Reported measurements

## Si (n-type, typical value, with Ag)
Measured results
Schottky barrier for electrons: 0.78 eV

## Si ((111) face, Pb on Si(111) (root3 x root3)R30 surface, with Pb)
Measured results
Schottky barrier for electrons: 0.93 eV

## SiC (P63mc, film, 3.1e+17 carriers per cm³, 4H, n-type epilayer on Si-face, Ti-Au contact, with Ti)
Measured results
Schottky barrier for electrons: 1.08 eV

## ZnO (Zn-polar face, with Ag)
Measured results
Schottky barrier for electrons: 1.02 eV

## Si (n-type Si, silicide formed by reacting pure metal film on Si, with Pd2Si)
Measured results
Schottky barrier for electrons: 0.74 eV

## Si (n-type, highest reported value, with CrSi2)
Measured results
Schottky barrier for electrons: 0.57 eV

## Si (n-type, approximate, with Pt)
Measured results
Schottky barrier for electrons: 0.87 eV

## TiO2 (film, 8 nm thin film, with Pt)
Measured results
Schottky barrier for electrons: 0.73 eV

## InSb (n-type, approximate, very sensitive to etch, with Au, 77 K)
Measured results
Schottky barrier for electrons: 0.08 eV

## GaN ((0001) face, laterally homogeneous, image-force corrected, with Ag)
Measured results
Schottky barrier for electrons: 0.9 eV

## ZnS (vacuum cleaved, with Ag, 300 K)
Measured results
Schottky barrier for electrons: 1.65 eV

## GaAs ((100) face, n-type, chemically etched surface, with Cu, 300 K)
Measured results
Schottky barrier for electrons: 0.73 eV

## CdTe (n-type, air-exposed cleaved surface, approximate, with Al)
Measured results
Schottky barrier for electrons: 0.9 eV

## GaAs ((100) face, n-type, chemically etched surface, with Ni, 300 K)
Measured results
Schottky barrier for electrons: 0.7 eV

## GaAs ((110) face, n-type, air-exposed cleaved surface, unannealed, with Al, I-V)
Measured results
Schottky barrier for electrons: 0.76 eV

## SiC (P63mc, 4H, effective barrier, inhomogeneous contact, annealed at 700 C, with Ni, 98 to 473 K)
Measured results
Schottky barrier for electrons: 1.5 eV

## Al2O3 (film, lower-barrier interface of Al-Al2O3-Al junction, thermally grown oxide, with Al)
Measured results
Schottky barrier for electrons: 1.6 eV

## GaAs ((100) face, n-type, clean surface, with Ni)
Measured results
Schottky barrier for electrons: 0.77 eV

## Be0.02Mg0.26Zn0.72O (film, apparent barrier, highest of several diodes, ideality factor 1.22, oxygen-plasma-treated surface, on ZnO heterostructure, with Ag, 298 K)
Measured results
Schottky barrier for electrons: 1.07 eV

## Si ((001) face, type-B interface, laterally homogeneous, with CoSi2)
Measured results
Schottky barrier for electrons: 0.83 eV

## ZnO (film, effective barrier height, maximum on heating to about 125 C, ideality factor 1.6, with Au)
Measured results
Schottky barrier for electrons: 0.97 eV

## SiC (F-43m, film, (111) face, 3C, defect-limited large diode, ideality factor above 2, grown on 4H-SiC, with Au)
Measured results
Schottky barrier for electrons: 0.7 eV

## Si (n-type Si, epitaxial MBE contact, not corrected for image force, with ErSi2, 77 K)
Measured results
Schottky barrier for electrons: 0.28 eV

## GaAs ((110) face, Au deposited in situ on UHV-cleaved surface, unannealed, with Au)
Measured results
Schottky barrier for electrons: 0.92 eV